Experimental results

| compound | superconducting temperature [K], experimental |
|---|---|
| RuSr2EuCu2O8 (ceramic, Ru1212, zero resistance, long sintering at 1020 C) | 7 |
| LaPt3Si | 0.6 |